Measured properties

In the laboratory, SiO2 (amorphous, wavelength not clearly stated, 298 K) shows a refractive index of 1.5.

In the laboratory, TiO2 (I41/amd, anatase) shows a refractive index of 2.5.

In the laboratory, KMnO4 (at 589 nm, orthorhombic, anisotropic crystal, 298 K) shows a refractive index of 1.6.

In the laboratory, Ca(PO3)2 (at 589 nm) shows a refractive index of 1.6.

In the laboratory, Ta2O5 (amorphous, film, at 488 nm) shows a refractive index of 2.3.

According to lab measurements, FeSiF6(H2O)6 (at 589 nm, middle principal value) has a refractive index of 1.4.

According to lab measurements, SnO2 (P42/mnm, at 589 nm, cassiterite, along extraordinary) has a refractive index of 2.1.

In the laboratory, CsI (nominal over transparency range) shows a refractive index of 1.8.